compound	isomer shift (lab-measured) [mm/s]
Fe0.25TiS2 (against Fe metal, for Fe, 300 K)	0.73
AmF3 (relative to PuO2-AmO2 standard, for Am)	52
Fe2O3 (amorphous, film, relative to metallic iron; ultra-thin film on graphite, for Fe, 298 K)	0.35
SnO (α, relative to grey Sn, for Sn)	0.74